Measured properties

Sn (bct, 293 K) | measured | density 7.3 g/cm³
Ru2B3 (hexagonal, theoretical density) | measured | density 8.3 g/cm³
Sm3Fe26.7V2.3H4.8 (C2/m, powder) | measured | density 7.7 g/cm³
CaSiO3(H2O) (tobermorite) | measured | density 2.4 g/cm³
Ag2Se | measured | density 8.2 g/cm³
Te (rhombohedral) | measured | density 6.2 g/cm³
Ag0.96Au0.04 (294 K) | measured | density 11 g/cm³
NH4I3 (Pnma, X-ray density) | measured | density 3.8 g/cm³